Experimental results

AlP (F-43m, zincblende) | lab-measured | electronic permittivity 7.4
RbF (Fm-3m, NaCl type) | lab-measured | electronic permittivity 1.96
InAs (cubic) | lab-measured | electronic permittivity 11.8
BaTe (Fm-3m, rock-salt) | lab-measured | electronic permittivity 5.3
CdS (P63mc, wurtzite, 298 K) | lab-measured | electronic permittivity 5.32
GaP (F-43m, zincblende, 300 K) | lab-measured | electronic permittivity 9.09
CaF2 | lab-measured | electronic permittivity 2.04
Se (trigonal, in the basal plane) | lab-measured | electronic permittivity 7.7